Experimental results

By experiment, one obtains for Cr3C2 (reaction layer in SiC/Cr diffusion bond) a unit cell of a = 5.509 Å, b = 11.442 Å.
Measurements on CdTe (F-43m, zinc blende) yield a unit cell of a = 6.488 Å.
By experiment, one obtains for NaMo4O6 (tetragonal) a unit cell of a = 9.559 Å, c = 2.86 Å.
Measurements on Sn3Pb6Sb3FeS16 (potosiite, pseudo-hexagonal subcell, triclinic) yield a unit cell of b = 3.7 Å.
Measurements on PdS (P42/m, B34) yield a unit cell of a = 6.43 Å, c = 6.63 Å.
By experiment, one obtains for KSbWO6 (Fd-3m, powder, pyrochlore-related) a unit cell of a = 10.237 Å.
By experiment, one obtains for KOH (monoclinic, phase below 248 C) a unit cell of a = 3.95 Å, b = 4 Å, c = 5.73 Å.
By experiment, one obtains for In2S3 (α, cubic) a unit cell of a = 5.36 Å.
Measurements on Cr3Si (cubic) yield a unit cell of a = 4.558 Å.
Measurements on Er0.55La0.45Ba2Cu3O7 (powder, orthorhombic, oxygen content not determined, O7 nominal, 298 K) yield a unit cell of a = 3.841 Å, b = 3.904 Å, c = 11.712 Å.
By experiment, one obtains for Ti2Zn (I4/mmm, MoSi2 type) a unit cell of a = 3.04 Å, c = 10.7 Å.
By experiment, one obtains for Nd2Al0.5Si2.5O3.5N3.5 (tetragonal M' phase) a unit cell of c = 5.039 Å.
Measurements on Co10Cu90 (single-phase glass-coated microwire) yield a unit cell of a = 3.6 Å.
By experiment, one obtains for Bi2InNbO7 (Fd-3m, cubic pyrochlore, nominal composition) a unit cell of a = 10.792 Å.
By experiment, one obtains for Sn24P19.3Br2.35I5.65 (Pm-3n, type-I clathrate) a unit cell of a = 10.92 Å.
Measurements on ZnPS3 (monoclinic) yield a unit cell of c = 6.756 Å.
Measurements on OsSi2 (orthorhombic) yield a unit cell of a = 10.15 Å, b = 8.117 Å, c = 8.223 Å.
By experiment, one obtains for Ca5(PO4)3(OH) (hydroxylapatite) a unit cell of a = 9.422 Å, c = 6.88 Å.
By experiment, one obtains for UAl3 (Pm-3m, AuCu3 type, made by interdiffusion of Al into U) a unit cell of a = 4.266 Å.
By experiment, one obtains for Lu a unit cell of a = 3.505 Å, c = 5.549 Å.
Measurements on Cu9BiS6 (P6322, Phase X, hexagonal) yield a unit cell of a = 20.42 Å, c = 6.67 Å.
By experiment, one obtains for Mn0.9Ni0.9Ge (P63/mmc, Ni2In type) a unit cell of a = 4.078 Å, c = 5.42 Å.
Measurements on ThMn2Si2 (I4/mmm, ThCu2Si2 type, 77 K) yield a unit cell of a = 3.998 Å, c = 10.445 Å.
Measurements on Li2CaSiO4 (I-42m, tetragonal I-42m) yield a unit cell of a = 5.047 Å, c = 6.486 Å.